Measured properties

composition, source, Poisson's ratio
LiIO3, measured, 0.23
"Pb5(SiO4)(VO4)2 (hexagonal, Hill average of single-crystal stiffnesses, 298 K)", measured, 0.29
SiC (ceramic), measured, 0.13
"SiC (ceramic, hot pressed, 298 K)", measured, 0.19
"SrF2 (polycrystal, cubic, polycrystal average from single-crystal data, 293 K)", measured, 0.29
"C (diamond, natural diamond)", measured, 0.07
"Ti3Al (polycrystal, 298 K)", measured, 0.31
"CaO (Fm-3m, rock salt, Hill average of single-crystal constants, 298 K)", measured, 0.21
"B4C (ceramic, hot pressed, minor secondary phases)", measured, 0.17
"CsI (Pm-3m, polycrystal, CsCl structure, Voigt-Reuss-Hill average of single-crystal constants, 298 K)", measured, 0.27
Sb, measured, 0.31
"Al2O3 (corundum, isotropic polycrystalline average)", measured, 0.24